When Pt (fcc, 298 K) is measured, the heat capacity is 26.5 J/(mol K).
When VF3 (298.15 K) is measured, the heat capacity is 89.9 J/(mol K).